Values from experiment

KAl2(AlSi3)O10(OH)2 (C2/c, muscovite 2M1, from cell volume) by measurement -> density 2.834 g/cm³
Y3Al5O12 (Ce-doped) by measurement -> density 4.57 g/cm³
C (Fd-3m, diamond, specific gravity, natural) by measurement -> density 3.5 g/cm³
UO2 (CaF2 type) by measurement -> density 10.96 g/cm³
Au (Fm-3m, calculated from unit cell) by measurement -> density 19.302 g/cm³
Cu5LuS4 (hexagonal) by measurement -> density 5.6 g/cm³
K3Fe10S14 (I4/mmm, bartonite, calculated from X-ray cell) by measurement -> density 3.286 g/cm³
Ni (polycrystal, commercially pure, annealed) by measurement -> density 8.9 g/cm³
Pb5Cl(AsO4)3 (mimetite, artificial crystals, 288 K) by measurement -> density 7.14 g/cm³
MnCO3 (rhodochrosite, natural mineral, specific gravity) by measurement -> density 3.7 g/cm³
Mg3F3BO3 (nocerine) by measurement -> density 2.96 g/cm³
Mg4Fe(OH)10Cl(H2O)3 (iowaite) by measurement -> density 2.11 g/cm³